CePd2Al is a metal (Eg = 0 eV). Eg(CeScO3) = 2.91 eV. CeNi5 has no band gap: it is a metal. For CeMgZn2, the band gap is zero. What is the band gap of CeFe2Al10? It is about 0.06 eV. The band gap of CdSb (0.45 eV) is narrower than that of Tl2CdGeSe4 (1.71 eV). CdSnO3 is a semiconductor with a band gap of 3.0 eV. Consider CdP2, which has a band gap of about 2.02 eV. Take the band gap of CdAlInS4 to be 3.2 eV.